Values from experiment

AgCl (Fm-3m, NaCl type, to high-pressure phase, structure not stated; approximate) | experimental | transition pressure 80 kbar
ZnO (P63mc, wurtzite, to NaCl structure) | experimental | transition pressure 89 kbar